## Sm (295 K)
Measured results
resistivity: 100 μΩ cm

## Na (printed as conductivity)
Measured results
resistivity: 4.76 μΩ cm

## Ni (fcc, pure nickel, derived from samples of different purity, 300 K)
Measured results
resistivity: 7.16 μΩ cm

## Ba (Im-3m, bcc, 295 K)
Measured results
resistivity: 41 μΩ cm

## TiN (Fm-3m, NaCl type, sintered, indicative value, 298 K)
Measured results
resistivity: 21.7 μΩ cm

## Ni50Co50 (298 K)
Measured results
resistivity: 24 μΩ cm

## NbSi2 (film, thin film, metal on polysilicon annealed at 800 C)
Measured results
resistivity: 50 μΩ cm

## Fe (ideal part, residual resistivity excluded, 273 K)
Measured results
resistivity: 8.71 μΩ cm

## Y (hexagonal, 298 K)
Measured results
resistivity: 59.6 μΩ cm

## Be (residual resistivity ratio 15.5, in the basal plane, 900 K)
Measured results
resistivity: 23.9 μΩ cm

## Pd (near room temperature, 298 K)
Measured results
resistivity: 10.8 μΩ cm

## Ag (electrolytic silver, 1023 K)
Measured results
resistivity: 6.65 μΩ cm

## Ca80Al20 (amorphous, metallic glass)
Measured results
resistivity: 167 μΩ cm

## Ag0.798Pd0.202 (polycrystal, 350 K)
Measured results
resistivity: 10.47 μΩ cm

## Sn (298 K)
Measured results
resistivity: 11.2 μΩ cm

## TiSi2 (rhombic)
Measured results
resistivity: 27 μΩ cm

## ZrB2 (P6/mmm, C32, 293 K)
Measured results
resistivity: 9 μΩ cm

## As (polycrystal)
Measured results
resistivity: 40 μΩ cm

## Ta (1773 K)
Measured results
resistivity: 71 μΩ cm

## Yb (polycrystal, β, 298 K)
Measured results
resistivity: 25 μΩ cm

## Mn (polycrystal, 600 K)
Measured results
resistivity: 151 μΩ cm

## Os (heading says room temperature, text says near 0 C)
Measured results
resistivity: 8.9 μΩ cm

## In (A6)
Measured results
resistivity: 8.37 μΩ cm

## W2C (β, 2273 K)
Measured results
resistivity: 125 μΩ cm

## La1.91Ba0.09CuO4 (in the basal plane, 250 K)
Measured results
resistivity: 5300 μΩ cm

## TaGe2 (P6222, CrSi2 type, 77 K)
Measured results
resistivity: 13 μΩ cm

## Mn1.013Sb (P63/mmc, NiAs type, at the Curie temperature, 578 K)
Measured results
resistivity: 187 μΩ cm

## Rh (electrical conductivity)
Measured results
resistivity: 4.29 μΩ cm

## Ce (fcc)
Measured results
resistivity: 78 μΩ cm

## TiN (given as conductivity)
Measured results
resistivity: 25 μΩ cm

## Ta (polycrystal, 573.2 K)
Measured results
resistivity: 25.5 μΩ cm

## Fe (polycrystal, purified iron sheet, 99.95% Fe, annealed)
Measured results
resistivity: 10 μΩ cm